Experimental results

Experiment gives MgSiO3 (298 to 1273 K) a linear thermal expansion coefficient of 11 10⁻⁶/K.